Reported measurements

compound, source, density [g/cm³]
"Pt (given as specific gravity, 293 K)", measured, 21.5
"Zr3AlC2 (P63/mmc, theoretical density from lattice parameters)", measured, 5.77
"NaCa3(UO2)(CO3)3(SO4)F(H2O)10 (Cmmm, schröckingerite, natural, Utah)", measured, 2.544
Na3AsO4(H2O)12, measured, 1.78
BaCo2Fe16O27 (W-type hexaferrite), measured, 5.31
Li2O, measured, 2.023
Sr(BrO3)2(H2O), measured, 3.773
"K4MnCl6 (R-3c, K4CdCl6 type, 293 K)", measured, 2.31
"PuVO3 (perovskite, from unit-cell volume)", measured, 9.465
CsF (cubic), measured, 4.64
"SiO2 (α-quartz, X-ray density, 293 K)", measured, 2.649
"SiC (hexagonal, 300 K)", measured, 3.2
"NaGd3GeS7 (hexagonal, calculated from X-ray cell)", measured, 5.379
Ti2S3 (298 K), measured, 3.56
"MgAl2O4 (Fd-3m, polycrystal, spinel, true density of electrofused product, pores excluded)", measured, 3.6
"Ta (Im-3m, bcc (A2))", measured, 16.79
"C (diamond, printed as relative density)", measured, 3.52
"Al2O3 (R-3c, sapphire, filament, 254 um diameter)", measured, 3.958
Mg(NH4)2H2(PO4)2(H2O)4 (schertelite), measured, 1.82
"Co85P15 (amorphous, electrodeposited, 298 K)", measured, 7.9
"Ca2SiO4 (P63mc, α)", measured, 3.053
"Ag2S (acanthite, printed as specific gravity)", measured, 7.2
EuS (cubic), measured, 5.75
"Mn0.5Co0.5Fe2O4 (Fd-3m, powder, spinel, X-ray density, ball milled from metal oxides, minor impurity phase)", measured, 5.18
ZrC (298 K), measured, 6.606
Er2(SO4)3(H2O)8 (X-ray density), measured, 3.19
K2ZrF6 (293 K), measured, 3.58
Fe (at STP), measured, 7.874
CsI (300 K), measured, 4.509
HoB6, measured, 5.551
"(K2S2O3)3(H2O) (monoclinic, printed as specific gravity)", measured, 2.23
"Mg1.8Fe0.2SiO4 (Pnma, olivine, anhydrous, at STP)", measured, 3.36